Task: give the experimental result for MnSO4 (powder, α).
Answer: unit cell b = 8.046 Å

Q: What unit cell has been measured for Ni3Si (cubic)?
A: a = 3.5 Å.

Q: What unit cell has been measured for Nb2C (β, hexagonal)?
A: a = 3.116 Å.

Q: What unit cell has been measured for YbSBr (powder, FeOCl type)?
A: a = 5.27 Å, b = 3.97 Å, c = 8.07 Å.